{"formula": "Ni3Sn2 (NiAs type)", "source": "experimental", "melting point [°C]": 1264}
{"formula": "ZnGa2S4 (tetragonal)", "source": "experimental", "melting point [°C]": 1248}
{"formula": "Gd3Ga5O12", "source": "experimental", "melting point [°C]": 1730}
{"formula": "B5H9", "source": "experimental", "melting point [°C]": -48.8}
{"formula": "Pt0.747Ir0.253 (solidus)", "source": "experimental", "melting point [°C]": 1845}
{"formula": "NH4Cr(SO4)2(H2O)12 (cubic)", "source": "experimental", "melting point [°C]": 94}
{"formula": "Mn5Ge2 (congruent)", "source": "experimental", "melting point [°C]": 920}
{"formula": "CaCl2(H2O)2 (incongruent)", "source": "experimental", "melting point [°C]": 176}
{"formula": "Ca3(PO4)2 (congruent, approximate)", "source": "experimental", "melting point [°C]": 1800}
{"formula": "CaAl4O7 (C2/c, monoclinic)", "source": "experimental", "melting point [°C]": 1762}
{"formula": "K2Ti6O13", "source": "experimental", "melting point [°C]": 1370}
{"formula": "Co (β, fcc)", "source": "experimental", "melting point [°C]": 1492}